| composition | thermal conductivity [W/(cm K)], measured |
|---|---|
| Al (purity at least 99.9%, 800 K) | 2.2 |
| C (Fd-3m, film, diamond, CVD diamond, 298 K) | 20 |
| SiC (P63mc, 1.4e+16 carriers per cm³, 6H, p-type, in the basal plane, 373 K) | 3.2 |
| Pt (at least 99.9% pure, 1400 K) | 0.807 |
| Ca3(VO4)2 | 0.014 |
| Co (500 K) | 0.745 |
| Al2O3 (alumina substrate) | 0.37 |
| Pt0.747Ir0.253 | 0.164 |
| Si0.63Ge0.37 (polycrystal, 1.8e+20 carriers per cm³, n-type, P-doped, pressure-sintered and recrystallized, 99.5% dense) | 0.05 |
| Lu (provisional value, in the basal plane, 273.2 K) | 0.14 |
| Y3Al5O12 (Nd-doped, 1.4e20 cm-3, 76 K) | 0.794 |
| Mg0.99Ni0.01O (ceramic, solid solution, corrected to zero porosity, 1361.2 K) | 0.0582 |